Reported measurements

Al2O3 (ruby, ruby, about 0.05 wt% Cr2O3, 77 K) | measured | thermal conductivity 10 W/(cm K)
Si (1e+17 carriers per cm³, doped at about 1e17 cm-3, 300 K) | measured | thermal conductivity 1.5 W/(cm K)
CuI (290 K) | measured | thermal conductivity 0.017 W/(cm K)
Ge (high purity, 100 K) | measured | thermal conductivity 2.2 W/(cm K)